{"formula": "EuS (Fm-3m, rock salt, undoped, insulating)", "source": "experimental", "magnetic order": "ferromagnetic"}
{"formula": "CeAgSb2 (P4/nmm, ZrCuSi2 type)", "source": "experimental", "magnetic order": "ferromagnetic"}
{"formula": "TbRu2Ge2", "source": "experimental", "magnetic order": "antiferromagnetic"}
{"formula": "KMnF3 (perovskite, G type)", "source": "experimental", "magnetic order": "antiferromagnetic"}
{"formula": "Fe3Si (Fm-3m, DO3)", "source": "experimental", "magnetic order": "ferromagnetic"}
{"formula": "YbMnBi2", "source": "experimental", "magnetic order": "antiferromagnetic"}
{"formula": "La2NiO4 (Cmce, powder, orthorhombic Cmca)", "source": "experimental", "magnetic order": "antiferromagnetic"}
{"formula": "Ba4PrMn3O12 (12R, frustrated)", "source": "experimental", "magnetic order": "antiferromagnetic"}
{"formula": "V7O13", "source": "experimental", "magnetic order": "antiferromagnetic"}
{"formula": "FeS (troilite, hexagonal)", "source": "experimental", "magnetic order": "antiferromagnetic"}
{"formula": "CoPt3 (Pm-3m, Cu3Au type, ordered state)", "source": "experimental", "magnetic order": "ferromagnetic"}
{"formula": "TmTe (Fm-3m, NaCl type, type II)", "source": "experimental", "magnetic order": "antiferromagnetic"}
{"formula": "Ho2O2SO4 (powder)", "source": "experimental", "magnetic order": "antiferromagnetic"}
{"formula": "Sr3Ir2O7", "source": "experimental", "magnetic order": "antiferromagnetic"}
{"formula": "Pd2F6", "source": "experimental", "magnetic order": "ferromagnetic"}
{"formula": "MgCr2O4 (spinel)", "source": "experimental", "magnetic order": "antiferromagnetic"}